Laboratory data

ZnS (F-43m, zincblende, 298 K) by measurement -> formation enthalpy -205 kJ/mol
MnBr2 (P-3m1, C6, 298.15 K) by measurement -> formation enthalpy -385.8 kJ/mol
In2S3 (298 K) by measurement -> formation enthalpy -355.8 kJ/mol
As2S5 (amorphous, 298.15 K) by measurement -> formation enthalpy -146 kJ/mol
PuO2 by measurement -> formation enthalpy -1045.2 kJ/mol
LiB5O8(H2O)5 by measurement -> formation enthalpy -5130.2 kJ/mol
Mg7Si2O8(OH)6 (phase A, 298 K) by measurement -> formation enthalpy -7114.6 kJ/mol
ZrB2 (298 K) by measurement -> formation enthalpy -322.59 kJ/mol
TiB (298 K) by measurement -> formation enthalpy -171.4 kJ/mol
Ga2O3 (298 K) by measurement -> formation enthalpy -1080 kJ/mol
C (Fd-3m, diamond, 298 K) by measurement -> formation enthalpy 1.9 kJ/mol
H0.97VO2.17 (298 K) by measurement -> formation enthalpy -788.33 kJ/mol
Fe3O4 (298 K) by measurement -> formation enthalpy -1117.1 kJ/mol
Ag2O by measurement -> formation enthalpy -30.7 kJ/mol
Fe2O3 (R-3c, hematite, 298 K) by measurement -> formation enthalpy -830.5 kJ/mol
CePO4 (monoclinic) by measurement -> formation enthalpy -1939 kJ/mol